By experiment, one obtains for Lu2O2Bi (I4/mmm, polycrystal, ThCr2Si2 type, oxygen-deficient, nominal Lu2O0.7Bi2.0) a unit cell of a = 3.806 Å, c = 13.023 Å.